Si (mean of several measurements, above about 800 C, for P) | experimental | activation energy of diffusion 3.33 eV
Al2O3 (ceramic, in air, for Al, 1943 to 2178 K) | experimental | activation energy of diffusion 4.95 eV
YH1.63 (high-temperature region above 600 K, from jump frequency, for H) | experimental | activation energy of diffusion 1.1 eV
CdTe (for Bi, 573 to 723 K) | experimental | activation energy of diffusion 0.5 eV
Si (apparent activation energy, for S) | experimental | activation energy of diffusion 2.2 eV
NaCl (bulk diffusion, approximate value, for Na) | experimental | activation energy of diffusion 2 eV
Si (for Si) | experimental | activation energy of diffusion 4.7722 eV
CdTe (Cd saturated, for Te, 933 to 1173 K) | experimental | activation energy of diffusion 1.42 eV
Si (intrinsic Si, singly negative vacancy component, for P) | experimental | activation energy of diffusion 4 eV
MgO (self-diffusion, probably extrinsic region, for Mg) | experimental | activation energy of diffusion 3.4 eV
Si (substitutional, for Au) | experimental | activation energy of diffusion 2.05 eV
SiO2 (below 1150 C, for P) | experimental | activation energy of diffusion 1.39 eV
Pt (mono-vacancy contribution, from analysis of several experimental data sets, for Pt) | experimental | activation energy of diffusion 2.67 eV
CdTe (for Cd, 973 to 1273 K) | experimental | activation energy of diffusion 2.07 eV
Ti3Al (α2, 25-35 at.% Al, derived via Darken-Manning equation, not tracer, for Al) | experimental | activation energy of diffusion 4.08 eV
Al (Fm-3m, fcc, self-diffusion, sum of vacancy formation and migration energies, for Al) | experimental | activation energy of diffusion 1.36 eV
LiNaSO4 (bcc high-temperature, cation self-diffusion, Na and Li not separated, Na dominates scattering, for Na) | experimental | activation energy of diffusion 0.32 eV
TiO2 (P42/mnm, rutile, for Ti, 1173 to 1573 K) | experimental | activation energy of diffusion 2.67 eV
Ni (lattice self-diffusion, coarse-grained, for Ni) | experimental | activation energy of diffusion 3 eV
Si (neutral vacancy component, for P) | experimental | activation energy of diffusion 3.66 eV
Si (intrinsic diffusion, for As) | experimental | activation energy of diffusion 4.05 eV
GaAs (film, acceptor Si, delta-doped layer on (111)A, SiN-capped anneal, for Si, along [111], 1023 to 1223 K) | experimental | activation energy of diffusion 2.74 eV
SiO2 (amorphous, for D2, 673 to 1173 K) | experimental | activation energy of diffusion 0.46 eV
Si (self-interstitial contribution to self-diffusion, for Si) | experimental | activation energy of diffusion 4.68 eV
InSb (for Ni, 713 to 783 K) | experimental | activation energy of diffusion 0.25 eV
InP (for Cd) | experimental | activation energy of diffusion 1.9 eV
Ag (dilute, for Cd, 863 to 1213 K) | experimental | activation energy of diffusion 1.81 eV
Si (intrinsic diffusion, for B) | experimental | activation energy of diffusion 3.7 eV
Zn (dilute, for Ga, along c, 611 to 688 K) | experimental | activation energy of diffusion 0.797 eV
Fe (α (bcc), self-diffusion, low-temperature value, ferromagnetic state, for Fe) | experimental | activation energy of diffusion 2.91 eV
Si (neutral-defect contribution to intrinsic diffusivity, for Sb) | experimental | activation energy of diffusion 3.65 eV
Si (for As) | experimental | activation energy of diffusion 3.99 eV